Experiment gives CuInSe2 (I-42d, chalcopyrite, to disordered NaCl, 300 K) a transition pressure of 8 GPa. Experiments find that Ce (Fm-3m, ccp, to collapsed ccp, isostructural) has a transition pressure of 0.76 GPa.